Reported measurements

According to lab measurements, Cu2MnSnS4 (relative to BaSnO3 source, for Sn) has an isomer shift of 1.44 mm/s. In the laboratory, K4Ru(CN)6 (relative to Ru metal at 4.2 K, for Ru, 4.2 K) shows an isomer shift of -0.24 mm/s.